Experimental results

According to lab measurements, NbPS (Immm, powder, for Nb-S) has a bond length of 2.59 Å.

In the laboratory, K2Cd(NO2)4 (first nitrite ligand, both bonds equal, for N-O) shows a bond length of 1.26 Å.

In the laboratory, TaN (P6/mmm, epsilon, for Ta-N) shows a bond length of 2.08 Å.

In the laboratory, KTeF5 (Pbcm, axial F3 site, shortest Te-F, for Te-F) shows a bond length of 1.84 Å.